Reported measurements

- Mg (printed as conductivity, 623 K): resistivity (measured) 10 μΩ cm
- In (electrical conductivity, 273 K): resistivity (measured) 8.33 μΩ cm
- Ni (bulk, 300 K): resistivity (measured) 6.84 μΩ cm
- Pu (293 K): resistivity (measured) 146.5 μΩ cm